The bandgap is 4.0 eV for ZrW₂O₈ and 0 eV for ZrB.